Researchers measured PbSc0.5Nb0.5O3 (B-site disordered (Sc/Nb)) and found that its ferroelectric Curie temperature is 400 K.
Researchers measured SbTaO4 (stibiotantalite) and found that its ferroelectric Curie temperature is 680 K.
Researchers measured YMn2O5 (Pbam, improper, at commensurate magnetic transition) and found that its ferroelectric Curie temperature is 40 K.
When K3Li2Nb5O15 (tetragonal) is measured, the ferroelectric Curie temperature is 693 K.